Cu₃TbS₃ possesses a band gap of about 1.62 eV.

Take the band gap of CsCdTbSe₃ to be around 2.67 eV.